Laboratory data

[measured] SiC (6H, donor, hexagonal site (h), for N): defect level below the conduction band = 81 meV
[measured] Si (double donor, +/2+, isolated, ground state 1s(A1), for S): defect level below the conduction band = 613.5 meV
[measured] CdTe (donor, halogen on Te site, electron trap depth, for Cl): defect level below the conduction band = 28 meV
[measured] Ge (donor, for Sb): defect level below the conduction band = 10.3 meV
[measured] SiC (R3m, 15R, donor, hexagonal site, for N): defect level below the conduction band = 64 meV
[measured] PbTe (donor, Fermi level pinning position, approximate, for Ga): defect level below the conduction band = 70 meV
[measured] ZnO (donor, Zn site, for Ga): defect level below the conduction band = 54.5 meV
[measured] InSb (acceptor, for In interstitial-oxygen complex): defect level below the conduction band = 50 meV
[measured] Si (double donor, 0/+, for thermal donor C): defect level below the conduction band = 64.4 meV
[measured] GaN (film, donor, Ga site, approximate, for Si): defect level below the conduction band = 30 meV
[measured] GaP (isoelectronic electron trap, nearest-neighbour Zn on Ga and O on P, for Zn-O pair): defect level below the conduction band = 300 meV
[measured] Si (double donor, neutral state D0 (0/+), substitutional, for Se): defect level below the conduction band = 307 meV
[measured] SiC (donor, cubic site, for P): defect level below the conduction band = 120 meV
[measured] GaP (film, deep donor, O on P site, ionization energy derived from Hall activation energy, for O): defect level below the conduction band = 840 meV
[measured] Ge (donor, ground state 1s(A1), for Sb): defect level below the conduction band = 10.32 meV
[measured] Si (neutral substitutional double donor, 1s(A1) ground state, for Se): defect level below the conduction band = 306.5 meV
[measured] GaP (deep donor on P site, low temperature, from 1s-2p± line plus 10.5 meV 2p± binding energy, for O): defect level below the conduction band = 898 meV
[measured] ZnO (P63mc, wurtzite, shallow donor, O site (substitutional), for H, 4.2 K): defect level below the conduction band = 47 meV
[measured] SiC (F-43m, 3C, donor, C site, for N): defect level below the conduction band = 48 meV
[measured] GaAs (shallow donor, Ga site, 1s ground state, for Si): defect level below the conduction band = 5.84 meV
[measured] GaP (F-43m, zincblende, donor, for Se): defect level below the conduction band = 102.7 meV
[measured] SiC (P63mc, 6H, donor, k1 site, for V): defect level below the conduction band = 1635 meV
[measured] CdS (donor, cation site, for Ga): defect level below the conduction band = 33 meV
[measured] CdTe (donor, Cd site, for Al): defect level below the conduction band = 14 meV
[measured] GaAs (shallow donor, 1s ground state, for Ge): defect level below the conduction band = 6.08 meV
[measured] GaN (P63mc, wurtzite, donor, for Si): defect level below the conduction band = 29 meV
[measured] ZnO (donor, approximate, for H): defect level below the conduction band = 30 meV
[measured] Si (donor, substitutional, ground state, for P): defect level below the conduction band = 45.7 meV
[measured] SiC (P63mc, 6H, acceptor, hexagonal h site, tentative assignment, thermal emission activation energy, for V): defect level below the conduction band = 865 meV
[measured] SiC (F-43m, 3C, donor, C site, for N): defect level below the conduction band = 53 meV
[measured] SiC (P63mc, 6H, donor, hexagonal-like site, for N): defect level below the conduction band = 81 meV
[measured] SiC (donor, hexagonal site, for P): defect level below the conduction band = 60 meV